Laboratory data

Pr (α (hcp)) by measurement -> unit cell a = 3.67 Å, c = 11.83 Å
InGaMgO4 (R-3m, (1,1)-type) by measurement -> unit cell c = 25.81 Å
Sb2Se3 by measurement -> unit cell c = 11.54 Å
TlO1.54 (Ia-3, cubic, D5_3 type) by measurement -> unit cell a = 10.54 Å
CuBr by measurement -> unit cell a = 5.68 Å
Ga3Sb4S6Se3 (orthorhombic) by measurement -> unit cell a = 19.09 Å, b = 23.84 Å, c = 4.03 Å
Nb3Ga (annealed) by measurement -> unit cell a = 5.17 Å
CuInP2Se6 (trigonal) by measurement -> unit cell a = 6.39 Å
InOI (FeOCl type) by measurement -> unit cell a = 4.05 Å, b = 3.71 Å, c = 9.49 Å
LuGaZnO4 (R-3m, (1,1)-type) by measurement -> unit cell a = 3.4 Å
Ti0.081Au0.919 (Fm-3m, fcc) by measurement -> unit cell a = 4.07 Å
MnAs (hexagonal) by measurement -> unit cell a = 3.72 Å, c = 5.7 Å